[experimental] Co0.4849Al0.5131 (Pm-3m, polycrystal, B2, 998 K): Young's modulus = 231 GPa
[experimental] Al (film, sputtered film): Young's modulus = 64 GPa
[experimental] Ti (P63/mmc, α, hcp, in the basal plane, 298 K): Young's modulus = 100 GPa
[experimental] Ni3Al: Young's modulus = 200 GPa
[experimental] Si3N4 (ceramic, hot-pressed, 1473 K): Young's modulus = 274 GPa
[experimental] Mg (along 53.3 deg from c): Young's modulus = 42.86 GPa
[experimental] C (diamond, standard value for indenter tip): Young's modulus = 1141 GPa
[experimental] YbAl3 (polycrystal, pulsed electric current sintered): Young's modulus = 174 GPa
[experimental] Al2O3 (R-3c, alpha, sapphire, 773 K): Young's modulus = 332 GPa
[experimental] AlN (ceramic, commercial substrate grade AN242): Young's modulus = 320 GPa
[experimental] Cr2GeC (211 MAX phase): Young's modulus = 208 GPa
[experimental] Sr (fcc): Young's modulus = 13.6 GPa
[experimental] Ag (polycrystal, 298 K): Young's modulus = 80.02 GPa
[experimental] (ZrO2)0.88(Y2O3)0.12 (Fm-3m, cubic, typical composition, 12% yttria): Young's modulus = 232 GPa
[experimental] SiC (F-43m, film, 3C, single-crystal film on (100) Si, nanoindentation, 298 K): Young's modulus = 433 GPa
[experimental] TlBr (close to 1/s11, not an isotropic average): Young's modulus = 29.49 GPa
[experimental] Be (polycrystal, grade S-200 F, 293 K): Young's modulus = 303 GPa
[experimental] Mo (polycrystal, 298 K): Young's modulus = 329.8 GPa
[experimental] In (cast): Young's modulus = 12.6 GPa
[experimental] NbN (cubic, 298 K): Young's modulus = 360 GPa
[experimental] Be (P63/mmc, hcp (A3), 298 K): Young's modulus = 286.35 GPa
[experimental] Al (polycrystal, piping material, 75 K): Young's modulus = 77.9 GPa
[experimental] SiC (ceramic, hot-pressed): Young's modulus = 414 GPa
[experimental] Au (at 273 or 293 K): Young's modulus = 75 GPa
[experimental] TiC (film, CVD coating on tool steel): Young's modulus = 458 GPa
[experimental] Ti (polycrystal, commercially pure, 99.5% Ti, annealed, 298 K): Young's modulus = 102 GPa
[experimental] Cu (film, free-standing film): Young's modulus = 98 GPa
[experimental] Er (P63/mmc, hcp): Young's modulus = 73.3 GPa
[experimental] SiO2 (amorphous, silica glass, 293 K): Young's modulus = 72 GPa
[experimental] Ca3Co4O9 (polycrystal, plasma-activated sintered): Young's modulus = 87 GPa
[experimental] Si3N4 (film, sputtered): Young's modulus = 130 GPa
[experimental] Cu0.7Zn0.3 (polycrystal, 70Cu-30Zn brass): Young's modulus = 110 GPa